Experimental results

Task: give the experimental result for KI (at 656.3 nm).
Answer: refractive index 1.6569

Q: What refractive index has been measured for HgGa2S4 (at 1150 nm, in the basal plane, 293 K)?
A: 2.472.

Task: give the experimental result for BeAl2O4 (at 589 nm, chrysoberyl, mean index, gem material coloured by ferric iron).
Answer: refractive index 1.75

Q: What refractive index has been measured for As28.5S71.5 (amorphous, film, at 632.8 nm, unexposed film)?
A: 2.347.

Task: give the experimental result for Cu2Cl(OH)3 (at 589 nm, atacamite, single listed value).
Answer: refractive index 1.86

Task: give the experimental result for GeO2 (film, plasma-grown oxide on Ge).
Answer: refractive index 1.67

Task: give the experimental result for CaCO3(H2O)6 (at 589 nm, greatest principal value).
Answer: refractive index 1.545

Q: What refractive index has been measured for SrO (extrapolated to infinite wavelength)?
A: 1.802.